With a bandgap of 1.55 eV, tricalcium dinitride is a semiconductor.

Ca3Al2Ge3O12 possesses a bandgap of 6.0 eV.